Experimental results

| compound | refractive index, lab-measured |
|---|---|
| Pb2CuCl2(OH)4 (P4mm, at 589 nm, diaboleite, in the basal plane) | 1.98 |
| SiO2 (at 2000 nm, in the basal plane) | 1.521 |
| ZnS (F-43m, at 650 nm, sphalerite, synthetic) | 2.346 |
| ZnS (powder, mean index of pigment) | 2.37 |
| Al2O3 (R-3c, at 435.8 nm, ruby, ruby, 0.05 wt% Cr, in the basal plane, 295 K) | 1.7812 |
| GaAs (at 1127 nm, 298 K) | 3.455 |
| PbTe (extrapolated to infinite wavelength) | 5.73 |
| Pb3(UO2)6H2(PO4)4O4(H2O)12 (Cmcm, at 589 nm, dewindtite, middle principal value) | 1.736 |
| HfO2 (film, at 633 nm, ion-beam sputtered, substrate at 200 C, 650 V, 600 mA) | 2.0514 |
| SrSiO3 (at 589 nm, pseudohexagonal, greatest principal value) | 1.637 |
| ZrO2 (average index, visible light) | 2.2 |
| FeO(OH) (goethite, natural mineral) | 2.393 |